composition & method & elastic constant C44 [GPa] \\
\hline
NH4Cl (solid, 300 K) & experiment & 8.6 \\
TeO2 (tetragonal, 298 K) & experiment & 27 \\
FeCr2O4 (Fd-3m, chromite, spinel, 298 K) & experiment & 117 \\
TiO2 (P42/mnm, rutile, 473 K) & experiment & 121 \\
Au (adiabatic, 0 K) & experiment & 45 \\
KCr(SO4)2(H2O)12 (298 K) & experiment & 7.7 \\
Fe0.70Cr0.15Ni0.15 (fcc, paramagnetic) & experiment & 130 \\
InAs (cubic, adiabatic, 298 K) & experiment & 40 \\
ZnS (cubic, constant E, 77 K) & experiment & 47 \\
Tl2Cd2(SO4)3 (P213, I (cubic)) & experiment & 20 \\
TiC0.91 (298 K) & experiment & 179 \\
Y (P63/mmc, hcp, 400 K) & experiment & 23 \\
BP (F-43m, zincblende, 298 K) & experiment & 160 \\
Al & experiment & 28 \\
Pb0.9765Tl0.0235 (77 K) & experiment & 18 \\
H2O (ice, hexagonal, 270 K) & experiment & 3 \\